Experimental results

KCl (Fm-3m, rock salt, adiabatic, from single-crystal elastic constants, 298 K) | experimental | bulk modulus 18 GPa
Pt | experimental | bulk modulus 276 GPa
MnO (Fm-3m, rocksalt (B1), Murnaghan fit, K' = 3.3) | experimental | bulk modulus 144 GPa
LiF | experimental | bulk modulus 73 GPa